Measured properties

## ZnS (cubic, from single-crystal elastic constants at constant E, 77 K)
Experimental results
bulk modulus: 80 GPa

## GaAs (polycrystal, 298 K)
Experimental results
bulk modulus: 76 GPa

## NaBr (adiabatic, 298 K)
Experimental results
bulk modulus: 21 GPa

## Fe0.548Ni0.452 (paramagnetic-state modulus)
Experimental results
bulk modulus: 136 GPa

## H2O (hexagonal ice, isothermal, from single-crystal constants, 257 K)
Experimental results
bulk modulus: 8 GPa

## Au
Experimental results
bulk modulus: 169 GPa

## Zn (hcp)
Experimental results
bulk modulus: 62 GPa

## NaI (adiabatic)
Experimental results
bulk modulus: 16 GPa

## Mg0.85Fe0.15SiO3 (Pnma, bridgmanite, Birch-Murnaghan fit, K0' = 4)
Experimental results
bulk modulus: 259 GPa

## NaCl (cubic, from single-crystal elastic constants, 295 K)
Experimental results
bulk modulus: 25 GPa

## Ne (fcc)
Experimental results
bulk modulus: 1.1 GPa

## K (isothermal, 300 K)
Experimental results
bulk modulus: 3 GPa

## Ca3Al2(SiO4)3 (Ia-3d, grossular garnet, adiabatic, 1300 K)
Experimental results
bulk modulus: 153 GPa

## NaF (Fm-3m, NaCl type)
Experimental results
bulk modulus: 45 GPa

## NaCl (isothermal, 550 K)
Experimental results
bulk modulus: 20 GPa

## KCl (Fm-3m, rocksalt, isothermal, from compiled compressibilities, 298 K)
Experimental results
bulk modulus: 18 GPa